Values from experiment

Q: What saturation magnetisation has been measured for CrTe (hexagonal pyrrhotite structure, 298 K)?
A: 0.31 T.